Laboratory data

In the laboratory, AgSbS2 (298 K) shows a thermal conductivity of 0.5 W/(m K).
According to lab measurements, Ge30P16Te8 (type-I clathrate, p-type, 298 K) has a thermal conductivity of 0.9 W/(m K).
In the laboratory, SiO1.38C0.32 (amorphous, polymer-derived, pyrolysed at 1100 C, 0.3% open porosity, 0.27% free carbon, 373 K) shows a thermal conductivity of 1.18 W/(m K).
According to lab measurements, Ag (approximate, nearly constant over range, 113 to 373 K) has a thermal conductivity of 418 W/(m K).